Q: What thermal conductivity has been measured for Si (373 K)?
A: 98.8 W/(m K).